Values from experiment

## NiFe2O4 (spinel, 300 K)
Experimental results
saturation magnetisation: 0.341 T

## Co0.8Cr0.2 (P63/mmc, film, hcp, typical value, sputtered)
Experimental results
saturation magnetisation: 0.503 T